## Mn0.5V0.5Te (P63/mmc, NiAs type, saturation moment per Mn ion, for Mn)
Experimental results
ordered moment: 4.8 μB

## NiF2 (tetragonal, for Ni)
Experimental results
ordered moment: 2 μB

## NpFe2 (Fd-3m, MgCu2 type, for Np)
Experimental results
ordered moment: 1 μB

## Ni43Mn38Ga19 (Fm-3m, L2_1, Mn on Mn site, austenite close below Curie temperature, 2 T, for Mn, 340 K)
Experimental results
ordered moment: 1.8 μB